Measured properties

## PbNb2O6 (orthorhombic (mm2))
Lab-measured results
piezoelectric coefficient d32: 24 pC/N